Laboratory data

Researchers measured MgSiO3 and found that its heat capacity is 78.5 J/(mol K).
Researchers measured Tl and found that its heat capacity is 28.25 J/(mol K).
When Si (273 K) is measured, the heat capacity is 19.05 J/(mol K).
Researchers measured CoAl2O4 (298 K) and found that its heat capacity is 132.23 J/(mol K).
When Fe (standard conditions) is measured, the heat capacity is 25.7 J/(mol K).
When MgNi2 (mean over 18-100 C, 291 to 373 K) is measured, the heat capacity is 74.4 J/(mol K).
Researchers measured Zr (hexagonal) and found that its heat capacity is 25.5 J/(mol K).
When Ni (99.8% pure, 300 K) is measured, the heat capacity is 25.8 J/(mol K).
When K4Fe(CN)6(H2O)3 (298 K) is measured, the heat capacity is 482 J/(mol K).
Researchers measured LiI (298 K) and found that its heat capacity is 50.02 J/(mol K).
Researchers measured NiO (bunsenite, 298 K) and found that its heat capacity is 44.49 J/(mol K).
Researchers measured K2U2O7 (extrapolated from fit to higher-temperature enthalpy increments, 298.15 K) and found that its heat capacity is 229 J/(mol K).